Values from experiment

Experiment gives Si (single donor level, p-type Cz, irradiated, for divacancy) a defect level above the valence band of 0.19 eV.